Experiment gives Au0.854Cu0.146 (interdiffusion, for Cu, 659 to 827 K) an activation energy of diffusion of 143.7 kJ/mol.
Experiment gives Fe0.109Co0.891 (for Co, 1073 to 1283 K) an activation energy of diffusion of 251.2 kJ/mol.
Experiments find that CaMgSi2O6 (diopside, dry, for O, along c) has an activation energy of diffusion of 457 kJ/mol.
Experiment gives Sn (I41/amd, β, tetragonal, for Sn, in the basal plane) an activation energy of diffusion of 105 kJ/mol.
Experiment gives NiO (for Cr, 1603 to 1853 K) an activation energy of diffusion of 230.27 kJ/mol.
Experiment gives Al (for Cu) an activation energy of diffusion of 133.9 kJ/mol.
Experiments find that Ti (polycrystal, β, for Mo, 1173 to 1373 K) has an activation energy of diffusion of 139 kJ/mol.
Experiments find that Ni0.892Co0.108 (for Co, 1436 to 1666 K) has an activation energy of diffusion of 263.8 kJ/mol.
Experiments find that Nb0.89Ti0.11 (polycrystal, for Nb, 1973 to 2473 K) has an activation energy of diffusion of 381 kJ/mol.
Experiments find that NiO (for Cr, 1465 to 1915 K) has an activation energy of diffusion of 282.2 kJ/mol.
Experiments find that Y (for Y, in the basal plane, 1173 to 1573 K) has an activation energy of diffusion of 280.9 kJ/mol.
Experiments find that Al (for Ag, 723 to 905 K) has an activation energy of diffusion of 116.8 kJ/mol.
Experiments find that Ti (β, low-temperature term of two-exponential fit, for Mn, 1200 to 1900 K) has an activation energy of diffusion of 144 kJ/mol.
Experiment gives Al0.47Li0.50Ag0.03 (for Li, 300 to 419 K) an activation energy of diffusion of 6.95 kJ/mol.
Experiment gives Ti (β, for C) an activation energy of diffusion of 203 kJ/mol.
Experiment gives Zr (α, for Nb, 1000 to 1100 K) an activation energy of diffusion of 260 kJ/mol.
Experiment gives Ca (polycrystal, for Ca, 773 to 1073 K) an activation energy of diffusion of 161.2 kJ/mol.
Experiment gives Ca (for Ni, 823 to 1073 K) an activation energy of diffusion of 121 kJ/mol.
Experiment gives Ag (for Ag, 903 to 1283 K) an activation energy of diffusion of 186.2 kJ/mol.
Experiment gives Hf (P63/mmc, α, hcp, for Hf, in the basal plane) an activation energy of diffusion of 349 kJ/mol.
Experiment gives ZnS (for Zn, 1210 to 1300 K) an activation energy of diffusion of 314 kJ/mol.
Experiments find that Fe (Im-3m, bcc, fully ordered ferromagnetic state, for Fe) has an activation energy of diffusion of 283.7 kJ/mol.
Experiments find that W (for Nb, 1578 to 2640 K) has an activation energy of diffusion of 576.1 kJ/mol.
Experiment gives Si (for B) an activation energy of diffusion of 356 kJ/mol.